Values from experiment

LiF (isothermal) by measurement -> bulk modulus 66.5 GPa